composition, source, resistivity [μΩ cm]
Hf (293 K), experimental, 32.2
"ZrN (film, ion-plated coating, 2-4 um thick)", experimental, 30
"As (R-3m, α (grey), in the basal plane, 295 K)", experimental, 25.5
Fe (298 K), experimental, 9.74
Fe5Si3, experimental, 169
"Zn (wrought metal, 293 K)", experimental, 5.92
"Zn (electrical conductivity, 298 K)", experimental, 5.56
Ti0.8Mo0.2 (298 K), experimental, 118
"Zr (α, 273 K)", experimental, 40
"Ni0.74Fe0.10Co0.16 (demagnetized state, 298 K)", experimental, 23
W, experimental, 5.34
"YB2 (P6/mmm, polycrystal, AlB2 type)", experimental, 16